Reported measurements

composition, source, density [g/cm³]
Pb6Sb14S27 (hexagonal), lab-measured, 5.36